Reported measurements

composition	bond length (lab-measured) [Å]
PuAl2 (Fd-3m, Cu2Mg type, for Pu-Al)	3.249
Al2SiO5 (P-1, kyanite, mean over SiO4 tetrahedron, Si1 site, for Si-O)	1.636
N3P3Br6 (exocyclic bond, for P-Br)	2.162
Pb3(PO4)2 (C2/c, low-temperature monoclinic, shortest Pb(2)-O, for Pb-O)	2.34